Laboratory data

When HgSe (F-43m, zinc blende, 300 K) is measured, the static permittivity is 26. When Ca0.7Ba0.3(Y0.5Nb0.5)O3 (ceramic, orthorhombic, microwave frequency) is measured, the static permittivity is 27. When LiNbO3 (along a) is measured, the static permittivity is 44. When (Pb0.85Nd0.10)(Ti0.99Mn0.01)O3 (ceramic, perovskite, poled ceramic, perpendicular to poling axis, constant stress, in the basal plane, 298 K) is measured, the static permittivity is 313. When La(Mg0.5Ti0.5)O3 (ceramic, at microwave frequency) is measured, the static permittivity is 29. When Al2O3 (R-3c, sapphire, at 35 GHz, in the basal plane, 296 K) is measured, the static permittivity is 9.4. Researchers measured TiO2 (P42/mnm, ceramic, rutile, microwave frequency) and found that its static permittivity is 104. Researchers measured Li2B4O7 (constant stress (unclamped), along c, 298 K) and found that its static permittivity is 10. When BaSO4 (baryte, along b) is measured, the static permittivity is 12. When Al2O3 (film) is measured, the static permittivity is 7.6. Researchers measured SiO2 (quartz, in the basal plane, 298 K) and found that its static permittivity is 4.5. When BaTiO3 (P4mm, tetragonal, constant stress, [111]-poled engineered domains, 5.5 um domain size, along [111]) is measured, the static permittivity is 2760. When ZnS (polycrystal, DC, 298 K) is measured, the static permittivity is 8.7. Researchers measured Al2O3 (ceramic, at 1 MHz, 298 K) and found that its static permittivity is 9.4. When PbMn0.02Nb0.04Zr0.4512Ti0.4888O3 (film, clamped eps33, sputtered single-crystal film on MgO) is measured, the static permittivity is 100. When KNO3 (powder, at 63 MHz, powder value converted to compact solid, 291 K) is measured, the static permittivity is 5. Researchers measured Nd2O3 (gate dielectric) and found that its static permittivity is 27. Researchers measured H2O (ice, low-frequency limit, from Curie-Weiss fit, in the basal plane, 273 K) and found that its static permittivity is 92. When PbS (cubic) is measured, the static permittivity is 202. When NaCl (at 10 GHz, 293 to 298 K) is measured, the static permittivity is 5.9. Researchers measured InSb (from infrared, 4 K) and found that its static permittivity is 18. When LiNbO3 (film, polycrystalline, random grain orientation, RF magnetron sputtered on p-Si) is measured, the static permittivity is 28. Researchers measured CaMg(CO3)2 (dolomite) and found that its static permittivity is 6.8. Researchers measured YGdBaCuO5 (ceramic, microwave frequency) and found that its static permittivity is 14.